Experiments find that TlF3 (in F2 atmosphere) has a melting point of 550 °C. Experiment gives Pt0.909Rh0.091 (liquidus, 5 wt% Rh) a melting point of 1820 °C. Experiments find that Cs0.7Pb3.5Bi10.6Se20 has a melting point of 714 °C. Experiment gives CoCl2 a melting point of 710 °C. Experiment gives SnO a melting point of 1040 °C. Experiments find that CaWO4 (scheelite, congruent) has a melting point of 1580 °C. Experiments find that ThO2 has a melting point of 3267 °C. Experiments find that YAlO3 (Ce-doped scintillator) has a melting point of 1850 °C. Experiments find that Rh has a melting point of 1964 °C. Experiment gives Sm2S3 (I-43d, γ, Th3P4-defect structure) a melting point of 1750 °C. Experiment gives ZnGeAs2 (I-42d, chalcopyrite) a melting point of 875 °C. Experiments find that H2PO3(H2O) has a melting point of 70 °C. Experiments find that AlBr3 has a melting point of 97.5 °C. Experiments find that MgAl2O4 (Fd-3m, spinel) has a melting point of 2150 °C. Experiment gives BaBi10B6O25 (congruent) a melting point of 695 °C. Experiment gives Li2Zn3 a melting point of 520 °C. Experiments find that DyCl3 has a melting point of 648 °C. Experiment gives WCl5 (β) a melting point of 240 °C. Experiments find that Nd3S4 (I-43d, Th3P4 type) has a melting point of 2040 °C. Experiments find that NaI (Tl-activated scintillator) has a melting point of 650 °C. Experiments find that K3Sb (P63/mmc, hexagonal) has a melting point of 812 °C. Experiment gives MoC (approximate) a melting point of 2700 °C. Experiments find that (Ge(H2PO2)2)3GeBr2 has a melting point of 129 °C. Experiments find that Zn (approximate value) has a melting point of 418 °C. Experiment gives CaAl12O19 (hexagonal, incongruent, approximate) a melting point of 1850 °C. Experiments find that Cs3VF6 has a melting point of 1075 °C. Experiments find that Zn(NO3)2(H2O)4 (congruent, salt hydrate) has a melting point of 44.7 °C. Experiments find that PbO has a melting point of 876 °C. Experiment gives Pd (fcc) a melting point of 1552 °C. Experiments find that ScCl3 has a melting point of 939 °C. Experiments find that GeO2 (α-quartz type) has a melting point of 1116 °C. Experiments find that GaGeTe (rhombohedral, congruent) has a melting point of 800 °C.